Laboratory data

composition, source, spontaneous polarisation [μC/cm²]
MnWO4 (maximum value over temperature), measured, 0.005
"KNbO3 (tetragonal, near the Curie temperature, approximate)", measured, 26
"NH4In(SO4)2(H2O)12 (alum, 125 K)", measured, 1.2